formula, source, Debye temperature [K]
"Ga (Debye fit where cv is half the Dulong-Petit value, calorimetric)", experimental, 240